Laboratory data

As measured, Os2Y (P63/mmc, C14) is found to have a superconducting temperature of 4.7 K.
As measured, La80Au20 (amorphous) is found to have a superconducting temperature of 3.5 K.
Nb3Pt (Pm-3n, powder, A15, disordered by splat quenching from the melt, approximate) was studied experimentally, and its superconducting temperature equals 6.6 K.
As measured, Mo (bcc) is found to have a superconducting temperature of 0.92 K.
As measured, Tl2Ba2CuO6 (ceramic, 2201, nominal oxygen content) is found to have a superconducting temperature of 90 K.
As measured, Bi2Sr2CaCu2O8 (overdoped) is found to have a superconducting temperature of 83 K.
Mo2B was studied experimentally, and its superconducting temperature equals 5.1 K.
As measured, V1.9Nb0.1Zr (C15 at room temperature, structurally transformed on cooling) is found to have a superconducting temperature of 9 K.
YBa2Cu3O6.97 (ceramic, as prepared, transition width 6.5 K) was studied experimentally, and its superconducting temperature equals 92 K.
La1.85Sr0.15CuO4 (single-layer perovskite, tetragonal) was studied experimentally, and its superconducting temperature equals 38 K.
NbTaTiZrSiGe (Im-3m, bcc) was studied experimentally, and its superconducting temperature equals 7.4 K.
As measured, Zr0.7Be0.3 (amorphous, liquid quenched) is found to have a superconducting temperature of 2.8 K.
Al (bulk) was studied experimentally, and its superconducting temperature equals 1.2 K.
As measured, Tl0.5Pb0.5Sr2Ca2Cu3O9 (Tl-1223, nominal; listed as Tl0.58Pb0.38Sr1.9Ca2.1Cu3O9) is found to have a superconducting temperature of 124 K.
Bi2Sr2CuO6 (2201, approximate value) was studied experimentally, and its superconducting temperature equals 10 K.
As measured, TaNbHfZrTiV (Im-3m, bcc, arc-melted, nominal composition) is found to have a superconducting temperature of 5.1 K.
La80Ga20 (amorphous, metallic glass) was studied experimentally, and its superconducting temperature equals 3.8 K.
As measured, V is found to have a superconducting temperature of 5.4 K.
As measured, La1.85Ba0.15CuO4 is found to have a superconducting temperature of 33 K.
Nb0.75Zr0.25 (solid solution) was studied experimentally, and its superconducting temperature equals 11 K.
As measured, GdBa2Cu3O7 (film, zero resistance, c-axis film on (100) SrTiO3) is found to have a superconducting temperature of 94 K.
YMo6S8 (Chevrel phase) was studied experimentally, and its superconducting temperature equals 3 K.
As measured, Tl1.79Ba2CaCu2O7.59 (tetragonal, as-quenched, prepared in sealed gold tube) is found to have a superconducting temperature of 94 K.
As measured, La1.6Sr0.4CaCu2O6 is found to have a superconducting temperature of 60 K.
As measured, Tl2Ba2CaCu2O8 (nominal composition) is found to have a superconducting temperature of 110 K.
As measured, BaPb0.7Bi0.3O3 (distorted perovskite) is found to have a superconducting temperature of 13 K.
As measured, Ta10Mo25Cr10Re35Ru20 (tetragonal) is found to have a superconducting temperature of 4.4 K.
Ru0.75Rh0.25As was studied experimentally, and its superconducting temperature equals 1.8 K.
URu2Si2 (tetragonal) was studied experimentally, and its superconducting temperature equals 1 K.
Ag1.6Mo6S8 (R-3, Chevrel phase) was studied experimentally, and its superconducting temperature equals 9.1 K.
La2CuO4 (K2NiF4 type, oxygen-annealed, off-stoichiometric; semiconducting if quenched in air) was studied experimentally, and its superconducting temperature equals 37 K.
Tl2Ca2Ba2Cu3O10 (film, 0.7 um thin film, highest Tc, oxygen content not determined) was studied experimentally, and its superconducting temperature equals 111 K.